Measured properties

formula, source, refractive index
"MgAl2O4 (at 2.5e+06 nm, millimetre-wave)", experimental, 2.9
"Na4CeTiPSi7O22(H2O)5 (at 589 nm, laplandite, orthorhombic)", experimental, 1.584